Reported measurements

Task: give the experimental result for MgCO3 (R-3c, calcite type, 298 K).
Answer: volume thermal expansion coefficient 32 10⁻⁶/K

Task: give the experimental result for NaCl (450 K).
Answer: volume thermal expansion coefficient 132 10⁻⁶/K

Q: What volume thermal expansion coefficient has been measured for Sn (413 K)?
A: 78 10⁻⁶/K.

Task: give the experimental result for BaAl2Si2O8 (celsian, 300 K).
Answer: volume thermal expansion coefficient 8.7 10⁻⁶/K

Task: give the experimental result for NaCl (298 K).
Answer: volume thermal expansion coefficient 110 10⁻⁶/K

Q: What volume thermal expansion coefficient has been measured for CaO (Fm-3m, rocksalt (B1), average up to 1000 C)?
A: 34 10⁻⁶/K.

Q: What volume thermal expansion coefficient has been measured for KMnO4 (mean over range, 195 to 291 K)?
A: 220 10⁻⁶/K.

Q: What volume thermal expansion coefficient has been measured for Au (three times linear coefficient)?
A: 43 10⁻⁶/K.